When AlN (ceramic) is measured, the density is 3.25 g/cm³.
When VBr3 (293 K) is measured, the density is 4.2 g/cm³.
Researchers measured Ni3Sn2S2 (rhombohedral, calculated from X-ray cell) and found that its density is 6.97 g/cm³.
Researchers measured BaY2Se4 (Pnma, CaFe2O4 type) and found that its density is 5.23 g/cm³.
When EuSi2 (tetragonal, theoretical density) is measured, the density is 5.5 g/cm³.
Researchers measured Na4BeAlSi4O12Cl (I-4, tugtupite, X-ray density) and found that its density is 2.34 g/cm³.
Researchers measured K2Ca4Be4Al2Si24O60(H2O) (milarite) and found that its density is 2.53 g/cm³.
When ZnS (F-43m, sphalerite, natural low-iron cleiophane, specific gravity) is measured, the density is 4.08 g/cm³.
Researchers measured CuI and found that its density is 5.6 g/cm³.
When HgAl2S4 (tetragonal, chalcopyrite type) is measured, the density is 4.11 g/cm³.
Researchers measured BaS4(H2O) (298 K) and found that its density is 2.988 g/cm³.
Researchers measured CsGa(SO4)2(H2O)12 (alum) and found that its density is 2.11 g/cm³.
Researchers measured DyIn3S6 (Pbam, orthorhombic, directly measured density) and found that its density is 4.67 g/cm³.
When Cu (approximate, specific gravity relative to water at 39 F) is measured, the density is 8.9 g/cm³.
When CaHPO4 (monetite, 298 K) is measured, the density is 2.929 g/cm³.
Researchers measured Mg0.845Fe0.152SiO3 (orthorhombic pyroxene, 298 K) and found that its density is 3.335 g/cm³.
Researchers measured CaTiSiO5 (sphene (titanite), monoclinic) and found that its density is 3.5 g/cm³.
When WF6 (orthorhombic) is measured, the density is 4.56 g/cm³.
When Pb2U5O17(H2O)4 (curite, natural mineral specimen) is measured, the density is 7.26 g/cm³.
Researchers measured Cu15Hg11 (powder, rhombohedrally distorted gamma-brass) and found that its density is 12.6 g/cm³.
Researchers measured PbCO3 (cerussite, printed as specific gravity) and found that its density is 6.5 g/cm³.
Researchers measured BaTiO3 (perovskite) and found that its density is 6.02 g/cm³.
Researchers measured LiU2(PO4)3 (Cc, monoclinic) and found that its density is 5.537 g/cm³.
When Al2TiO5 (298 K) is measured, the density is 3.67 g/cm³.